Task: give the experimental result for GaAs (at 70 GHz, 298 K).
Answer: static permittivity 12.7

Q: What static permittivity has been measured for Ba2NaNb5O15 (orthorhombic, along a, 303 K)?
A: 246.

Q: What static permittivity has been measured for BN (ceramic, hexagonal, hot isostatically pressed, porosity up to 2%)?
A: 4.

Q: What static permittivity has been measured for Ba2Ti9O20 (ceramic, at 7 GHz)?
A: 37.

Task: give the experimental result for LiH3(SeO3)2 (component 33, 298 K).
Answer: static permittivity 46

Q: What static permittivity has been measured for BaTiO3 (tetragonal, unclamped, single-domain, along c, 293 K)?
A: 135.

Task: give the experimental result for ZnGeP2 (neither constant stress nor constant strain, in the basal plane).
Answer: static permittivity 15

Task: give the experimental result for S (orthorhombic, at 400 MHz, along a).
Answer: static permittivity 3.62

Task: give the experimental result for Sr0.5Ca0.5TiO3 (ceramic, at 1.2 GHz).
Answer: static permittivity 236

Task: give the experimental result for NaF (298 K).
Answer: static permittivity 5

Task: give the experimental result for Si (at 10 kHz, 298 K).
Answer: static permittivity 12

Task: give the experimental result for SiO2 (amorphous, at 1 MHz, low-hydroxyl higher-alkali silica, 573 K).
Answer: static permittivity 3.96

Q: What static permittivity has been measured for ZnS (873 K)?
A: 9.9.

Q: What static permittivity has been measured for CdS (P63mc, wurtzite, from infrared reflectivity analysis, in the basal plane)?
A: 8.4.

Q: What static permittivity has been measured for Zn1.3Ti0.15Zr0.15Fe1.4O4 (α)?
A: 40.

Task: give the experimental result for PbTe (bulk sample).
Answer: static permittivity 1300

Q: What static permittivity has been measured for Na0.5K0.5NbO3 (ceramic, perovskite, orthorhombic, free (constant stress), poled, hot pressed, along poling direction)?
A: 420.

Q: What static permittivity has been measured for PbTi0.48Zr0.52O3 (ceramic, poled ceramic, along poling axis (eps33))?
A: 730.

Q: What static permittivity has been measured for Nd2BaZn0.85Cu0.15O5 (ceramic, microwave frequency)?
A: 22.1.

Task: give the experimental result for TiO2 (ceramic, rutile, microwave frequency, spark plasma sintered, re-oxidized).
Answer: static permittivity 112.6

Q: What static permittivity has been measured for Al2O3 (α)?
A: 10.1.

Q: What static permittivity has been measured for Al2O3 (ceramic, 773 K)?
A: 10.3.

Task: give the experimental result for AlO(OH) (diaspore, at radio frequencies, along a).
Answer: static permittivity 7.7

Q: What static permittivity has been measured for BaMgF4 (clamped, along a)?
A: 14.

Q: What static permittivity has been measured for Pb0.75Ca0.25Al0.5Nb0.5O3 (ceramic, at microwave frequency)?
A: 35.

Task: give the experimental result for Pb(Zn0.3067Nb0.6133Ti0.08)O3 (rhombohedral, constant stress, poled along the measured direction, along [001]).
Answer: static permittivity 4200

Task: give the experimental result for Mg2SiO4 (forsterite, dc, 298 K).
Answer: static permittivity 6.2

Q: What static permittivity has been measured for K2Mo2O7 (ceramic, triclinic, microwave frequency, sintered at 460 °C)?
A: 7.5.

Task: give the experimental result for Sr4KLiNb10O30 (at 1.2 MHz, along c, 298 K).
Answer: static permittivity 1200

Task: give the experimental result for Al2O3 (ceramic, 99.9% Al2O3, at 10 GHz, 298 K).
Answer: static permittivity 9.6

Q: What static permittivity has been measured for BN (film, turbostratic, CVD)?
A: 4.4.

Task: give the experimental result for BeO (ceramic, 99.5% purity substrate).
Answer: static permittivity 7